W (600 K) by measurement -> thermal conductivity 137 W/(m K)
Si (resistivity 1000 ohm cm) by measurement -> thermal conductivity 145 W/(m K)
ZnSb (p-type, 473 K) by measurement -> thermal conductivity 1.6 W/(m K)
B4C (ceramic, 10B-enriched (0.25% 11B), 96% dense, 350 K) by measurement -> thermal conductivity 20 W/(m K)
Mg (approximate value, 294 K) by measurement -> thermal conductivity 159 W/(m K)
MgO (298 K) by measurement -> thermal conductivity 48.4 W/(m K)
BeO (density 3010 kg/m3, fully dense, 373 K) by measurement -> thermal conductivity 220 W/(m K)
MoSi2 (ceramic, typical value, 298 K) by measurement -> thermal conductivity 55.4 W/(m K)
Cu (polycrystal, rolled and annealed foil, typical) by measurement -> thermal conductivity 392 W/(m K)
H2O (ice, solid) by measurement -> thermal conductivity 2.1 W/(m K)
SiO2 (quartz, along c, 298 K) by measurement -> thermal conductivity 11.3 W/(m K)
Er (in the basal plane, 300 K) by measurement -> thermal conductivity 12.6 W/(m K)
Mg1.8Fe0.2SiO4 (Pnma, olivine, approximate average of several earlier results, 298 K) by measurement -> thermal conductivity 4.65 W/(m K)
BeO (substrate material) by measurement -> thermal conductivity 240 W/(m K)
SrTiO3 (100 K) by measurement -> thermal conductivity 18.5 W/(m K)
ZnS (polycrystal, hot-pressed, 327 K) by measurement -> thermal conductivity 15.49 W/(m K)
Ta (bcc, 293 K) by measurement -> thermal conductivity 55 W/(m K)
Al2O3 (ceramic, hot-pressed, 98.9% dense, 298 K) by measurement -> thermal conductivity 29.6 W/(m K)
CaCO3 (in the basal plane, 273 K) by measurement -> thermal conductivity 4.64 W/(m K)
Al2O3 (ceramic, α) by measurement -> thermal conductivity 35.1 W/(m K)
SiC (approximate) by measurement -> thermal conductivity 100 W/(m K)
Pt (fcc, 273 to 373 K) by measurement -> thermal conductivity 69.4 W/(m K)
TiC (film, 293 K) by measurement -> thermal conductivity 32.6 W/(m K)
Si (1273 K) by measurement -> thermal conductivity 25 W/(m K)